HfOs₂
Gap: 0 eV

GaHf₂
Gap: 0 eV